Cu (dilute, for Zn, 878 to 1323 K) was studied experimentally, and its diffusion prefactor D0 equals 0.34 cm²/s.
V (bcc, small D concentration, for D) was studied experimentally, and its diffusion prefactor D0 equals 0.00038 cm²/s.
Tl (hexagonal, for Tl, in the basal plane) was studied experimentally, and its diffusion prefactor D0 equals 0.4 cm²/s.
Mg (self-diffusion, for Mg) was studied experimentally, and its diffusion prefactor D0 equals 1 cm²/s.
As measured, Al0.3Ga0.7As (film, delta-doped, 5 s post-growth anneals, for Si, 873 to 1273 K) is found to have a diffusion prefactor D0 of 4e-08 cm²/s.
Ti (beta, first of two exponential terms, for Nb, 1273 to 1923 K) was studied experimentally, and its diffusion prefactor D0 equals 0.005 cm²/s.
As measured, Si (low dopant concentration, for H, 1223 to 1473 K) is found to have a diffusion prefactor D0 of 0.0094 cm²/s.
As measured, Pd (for T) is found to have a diffusion prefactor D0 of 0.00073 cm²/s.
As measured, Cu (for Cu) is found to have a diffusion prefactor D0 of 0.2 cm²/s.
Pu (C2/m, β, for Pu, 409 to 454 K) was studied experimentally, and its diffusion prefactor D0 equals 0.017 cm²/s.
As measured, KBr (powder, for Ag, 423 to 473 K) is found to have a diffusion prefactor D0 of 7.1 cm²/s.
AgCl (for Mn) was studied experimentally, and its diffusion prefactor D0 equals 3.5 cm²/s.
Pt (bulk self-diffusion, from surface step fluctuations, for Pt) was studied experimentally, and its diffusion prefactor D0 equals 0.8 cm²/s.
Ag (for Ag) was studied experimentally, and its diffusion prefactor D0 equals 0.67 cm²/s.
As measured, Cu (dilute, for Cu) is found to have a diffusion prefactor D0 of 0.1 cm²/s.
GaAs (high concentration, SiO2 cap, for Si) was studied experimentally, and its diffusion prefactor D0 equals 0.11 cm²/s.